Measured properties

Experiment gives SiO (at 400 nm) an extinction coefficient of 0.2.
Experiments find that InP (at 746.9 nm, 300 K) has an extinction coefficient of 0.28779.
Experiments find that Ni (film, at 397 nm) has an extinction coefficient of 2.57.
Experiment gives Si (at 15380 nm) an extinction coefficient of 0.000152.
Experiment gives InSb (at 826.6 nm) an extinction coefficient of 0.643.
Experiment gives ZnSe (film, at 515 nm, evaporated, absorption only) an extinction coefficient of 0.0034.
Experiment gives MoSi2 (I4/mmm, at 281.8 nm, C11b, in the basal plane) an extinction coefficient of 3.369.
Experiment gives Au (at 1000 nm) an extinction coefficient of 6.82.
Experiments find that SiC (at 9800 nm, hexagonal, 298 K) has an extinction coefficient of 0.01.
Experiments find that GaAs (at 25050 nm) has an extinction coefficient of 0.00207.
Experiment gives Al (at 632.8 nm) an extinction coefficient of 7.34.
Experiments find that TaSi2 (P6222, at 12398 nm, C40, in the basal plane) has an extinction coefficient of 16.994.
Experiment gives Se (at 560 nm, along c) an extinction coefficient of 1.1926.
Experiment gives Ag (at 2000 nm) an extinction coefficient of 13.7.
Experiments find that Ni (at 390 nm, 298 K) has an extinction coefficient of 2.33.
Experiments find that FeSi2 (film, at 193.7 nm, β, orthorhombic, polycrystalline film) has an extinction coefficient of 2.429.